Measured properties

According to lab measurements, TiC (ceramic, fully dense, spark plasma sintered from mechanically alloyed powder) has a Vickers hardness of 3200 kgf/mm².